In the laboratory, Zn(OH)2 (precipitate) shows a formation enthalpy of -642.2 kJ/mol. According to lab measurements, PbCO3 (orthorhombic, 298 K) has a formation enthalpy of -699.1 kJ/mol. In the laboratory, KO2 (tetragonal CaC2 type, 298 K) shows a formation enthalpy of -282.8 kJ/mol. In the laboratory, TiC (fcc, 298 K) shows a formation enthalpy of -183.6 kJ/mol.